Cu₄SnS₄ and Ag₃SbS₃ have band gaps of 0.92 and 1.8 eV, respectively.